composition	static permittivity (measured)
PbZr0.9Ti0.1O3 (film, epitaxial sputtered film on Pt/sapphire, along [111])	350
SiO2 (amorphous, film, at 1 MHz, laser CVD film, N <4 at.%, C <2 at.%)	4